Laboratory data

When ZrW2O8 (Pa-3, β, 500 to 560 K) is measured, the linear thermal expansion coefficient is -6.2 10⁻⁶/K.